By experiment, one obtains for K0.75Rb0.25Ag4I5 (α, approximate, above the α transition, for Ag) an activation energy of ionic conduction of 3 kcal/mol.
By experiment, one obtains for NH4H2PO4 (above 85 C, for H) an activation energy of ionic conduction of 20 kcal/mol.